Reported measurements

composition & method & unit cell \\
\hline
CrAlGe (polycrystal, TiSi2 type, 298 K) & experiment & a = 4.77 Å, b = 8.254 Å, c = 8.725 Å \\
Sr2Er8(SiO4)6O2 (P63/m, apatite) & experiment & a = 9.36 Å, c = 6.81 Å \\
SnAs (Fm-3m, rock-salt (B1)) & experiment & a = 5.692 Å \\
KGaSnSe4 (γ, cubic) & experiment & a = 13.556 Å \\
Ce (Im-3m, bcc, high-temperature phase) & experiment & a = 4.12 Å \\
CsO2 (I4/mmm, C11, face-centred tetragonal cell) & experiment & a = 6.28 Å \\
Tl(B5O6(OH)4)(H2O)2 (monoclinic) & experiment & a = 11.275 Å, b = 7.155 Å, c = 13.928 Å \\
Li2AuIn (fcc, 16 atoms per cell) & experiment & a = 6.466 Å \\
TbPd2Ge (YPd2Si type) & experiment & a = 7.39 Å, b = 7.028 Å, c = 5.598 Å \\
Cs2Th(MoO4)3 (orthorhombic) & experiment & a = 26.87 Å, b = 9.771 Å, c = 5.278 Å \\
K2Ba4C60 (bcc) & experiment & a = 11.212 Å \\
AuMgSn (filled zinc blende type) & experiment & a = 6.41 Å \\